| formula | work of adhesion [J/m²], measured |
|---|---|
| Al2O3 (R-3c, (0001) face, α, solid metal particles, with Ag) | 0.51 |